Laboratory data

compound, source, Seebeck coefficient [μV/K]
"Ni0.96Cr0.04 (electrodeposited interconnected nanowire network, 298 K)", measured, 15.5
Pt (273 K), measured, -4
"CoSb3 (1e+19 carriers per cm³, skutterudite, p-type, undoped, 298 K)", measured, 108
"Sr0.92La0.08TiO3 (1e+21 carriers per cm³, perovskite, approximate value, n-type, 300 K)", measured, -150